Measured properties

According to lab measurements, Sc2O3 (Ia-3, cubic) has a density of 3860 kg/m³.